compound & method & activation energy of diffusion [eV] \\
\hline
Nb (for N, 473 to 1873 K) & experiment & 1.6739 \\
Hg0.8Cd0.2Te (undoped, above 250 C, for Hg) & experiment & 1.22 \\
KCl (saturation diffusion coefficient, for Ce, 773 to 973 K) & experiment & 1.03 \\
GaAs (for S, 1173 to 1373 K) & experiment & 1.86 \\
NiAl2O4 (spinel, for Cr) & experiment & 2.17 \\
RbCl (308 C to melting point, for Kr) & experiment & 0.56 \\
Al0.3Ga0.7As (film, MBE-grown, Si-doped, AlN-capped anneal, for Si, 1023 to 1323 K) & experiment & 1.4 \\
Fe0.907O (wustite, fixed composition Fe/O = 0.907, for Fe) & experiment & 1.2879 \\